Values from experiment

As measured, CeFe10SiC0.5 (I41/amd, polycrystal, filled BaCd11 type) is found to have a Curie temperature of 390 K. SnCo2O4 (Fd-3m, polycrystal, inverse spinel) was studied experimentally, and its Curie temperature equals 44 K. La0.6Sr0.4MnO3 was studied experimentally, and its Curie temperature equals 361 K. Rh2MnPb (Fm-3m, L2_1) was studied experimentally, and its Curie temperature equals 338 K. As measured, Gd2Co7B3 (P6/mmm) is found to have a Curie temperature of 370 K. As measured, Ni3B7O13I is found to have a Curie temperature of 64 K. As measured, ErRh4B4 (P42/nmc, approximate, from re-entrance to normal state) is found to have a Curie temperature of 0.9 K. Ho0.2Tb0.8 (helix to planar ferromagnet) was studied experimentally, and its Curie temperature equals 171 K. As measured, MnSi (film, approximate; 40-60 nm polycrystalline film on Si, some MnSi1.7 present; higher than bulk) is found to have a Curie temperature of 43 K. As measured, Fe3O4 (Fd-3m, magnetite, inverse spinel) is found to have a Curie temperature of 840 K. As measured, FeBe5 is found to have a Curie temperature of 75 K. Ho0.6Er0.4Rh4B4 (powder, first-order transition from superconducting state, 11B-enriched) was studied experimentally, and its Curie temperature equals 3.6 K.